Ag2CdGeS4 has a bandgap of approximately 2.32 eV.

It takes approximately 1.55 eV to lift an electron across the bandgap of cadmium silicon arsenide (CdSiAs2).